Values from experiment

In the laboratory, Ag shows a Knoop hardness of 60 kgf/mm².
In the laboratory, Si3N4 (ceramic, hot pressed) shows a Knoop hardness of 1954 kgf/mm².
According to lab measurements, Y2O3 (cubic, 25 g load) has a Knoop hardness of 660 kgf/mm².
In the laboratory, WB (tetragonal) shows a Knoop hardness of 3700 kgf/mm².